Values from experiment

compound & method & resistivity [μΩ cm] \\
\hline
Zn (P63/mmc, polycrystal, hcp, 295 K) & experiment & 5.95 \\
Li (bcc, 298 K) & experiment & 9.5 \\